Experimental results

Q: What activation energy of diffusion has been measured for V0.005Zr0.995 (polycrystal, for V, 1166 to 1480 K)?
A: 112.47 kJ/mol.

Q: What activation energy of diffusion has been measured for Au (second term of two-exponential fit, for Au, 603 to 1333 K)?
A: 212.3 kJ/mol.

Task: give the experimental result for PbS (Fm-3m, sodium chloride, representative literature value, for Pb).
Answer: activation energy of diffusion 145 kJ/mol

Q: What activation energy of diffusion has been measured for Al0.9842Si0.001Zn0.0148 (polycrystal, for Zn, 673 to 837 K)?
A: 121.1 kJ/mol.

Task: give the experimental result for Fe (α, bcc, for Fe).
Answer: activation energy of diffusion 240 kJ/mol

Q: What activation energy of diffusion has been measured for Zr0.85Ca0.15O1.85 (Fm-3m, fluorite, oxygen vacancy migration, vacancy content fixed by composition, for O)?
A: 120 kJ/mol.

Q: What activation energy of diffusion has been measured for SiO2 (quartz, for Si, along c)?
A: 443 kJ/mol.

Task: give the experimental result for Ni0.717Sb0.283 (polycrystal, β, for Ni, 873 to 1272 K).
Answer: activation energy of diffusion 61.5 kJ/mol